Experimental results

As (gray, listed as specific gravity) | measured | density 5.73 g/cm³
NaAlSi3O8 (albite, approximate) | measured | density 2.64 g/cm³